Reported measurements

Task: give the experimental result for TiSi (incongruent).
Answer: melting point 1570 °C

Q: What melting point has been measured for TcOF4?
A: 134 °C.

Q: What melting point has been measured for Al2O3 (corundum)?
A: 2020 °C.

Task: give the experimental result for V5Si3 (congruent).
Answer: melting point 2010 °C

Q: What melting point has been measured for Ga2Pr3 (incongruent)?
A: 852 °C.

Task: give the experimental result for MgO (polycrystal, hot-pressed).
Answer: melting point 2800 °C

Q: What melting point has been measured for Y5Si4?
A: 1840 °C.

Q: What melting point has been measured for BaCl2 (β, cubic)?
A: 963 °C.

Task: give the experimental result for Rb2NbCl4.
Answer: melting point 718 °C

Task: give the experimental result for O2PtF6 (with some decomposition).
Answer: melting point 219 °C

Task: give the experimental result for Sb2S3 (Pnma, orthorhombic).
Answer: melting point 550 °C

Task: give the experimental result for PbO (in air).
Answer: melting point 886 °C

Task: give the experimental result for TlPbI3.
Answer: melting point 347 °C

Task: give the experimental result for Be3Al2(SiO3)6 (beryl).
Answer: melting point 1420 °C

Q: What melting point has been measured for Gd2SiO5 (P21/c, monoclinic P21/c)?
A: 1950 °C.

Q: What melting point has been measured for Na3AlF6 (P21/c, cryolite)?
A: 1009 °C.

Task: give the experimental result for Ba (Im-3m, bcc).
Answer: melting point 725 °C

Q: What melting point has been measured for H3PO2?
A: 26 °C.

Q: What melting point has been measured for PuF6 (orthorhombic)?
A: 51.59 °C.

Q: What melting point has been measured for Mg (99.7% purity)?
A: 649 °C.

Q: What melting point has been measured for CaI2?
A: 784 °C.

Task: give the experimental result for Li2ZnGeSe4 (monoclinic).
Answer: melting point 684 °C

Task: give the experimental result for NaMn2Cl5.
Answer: melting point 448 °C

Task: give the experimental result for NbB (δ, orthorhombic).
Answer: melting point 2917 °C